compound, source, elastic constant C44 [GPa]
"FeS2 (Pa-3, pyrite, 373 K)", measured, 105
Rb (298 K), measured, 1.6
Pb (80 K), measured, 18
InSb (400 K), measured, 30
Ag, measured, 51
"NaI (Fm-3m, rocksalt, low-temperature limit)", measured, 7.9
"NaCl (Fm-3m, rocksalt, low-temperature limit)", measured, 13
Zn, measured, 40